{"formula": "V (at 570 nm, 15° incidence, highly polished, 298 K)", "source": "experimental", "reflectance [%]": 58}
{"formula": "S (at 9000 nm, polished surface)", "source": "experimental", "reflectance [%]": 10}
{"formula": "Rh (film, at 10000 nm, evaporated film)", "source": "experimental", "reflectance [%]": 96}
{"formula": "HgS (at 540 nm, cinnabar, maximum)", "source": "experimental", "reflectance [%]": 29}
{"formula": "Au (film, at 3000 nm, evaporated film)", "source": "experimental", "reflectance [%]": 98}
{"formula": "Ti1.91Zr0.08Fe0.27Mg0.10Cr0.25Al0.07Ca0.12Si0.02O5 (at 640 nm, 30 um lunar mineral grain, optically isotropic section, composition from microprobe)", "source": "experimental", "reflectance [%]": 16}
{"formula": "Cu2O (Pn-3m, at 400 nm, cuprite, natural mineral, polished section, mean value)", "source": "experimental", "reflectance [%]": 33}
{"formula": "HgS (cinnabar, ore microscopy, visible light)", "source": "experimental", "reflectance [%]": 28}
{"formula": "Rh (at 600 nm, polished surface, 293 K)", "source": "experimental", "reflectance [%]": 79}
{"formula": "MgAl2O4 (spinel, white-light average, not a single wavelength)", "source": "experimental", "reflectance [%]": 8}
{"formula": "Rh0.57Pt0.43 (Fm-3m, at 470 nm, natural grain, polished section)", "source": "experimental", "reflectance [%]": 75}
{"formula": "AgBiS2 (at 400 nm, matildite, R2, higher reflectance in polished section)", "source": "experimental", "reflectance [%]": 47}
{"formula": "Ag (film, at 400 nm)", "source": "experimental", "reflectance [%]": 94}
{"formula": "Pt (at 248 nm, mainly polished surfaces, 298 K)", "source": "experimental", "reflectance [%]": 46}
{"formula": "PbAgSbS3 (at 546 nm, freieslebenite, in air, R2 (higher) polarisation direction)", "source": "experimental", "reflectance [%]": 40}
{"formula": "Cr (film, at 580 nm, plated on stainless steel, 298 K)", "source": "experimental", "reflectance [%]": 47}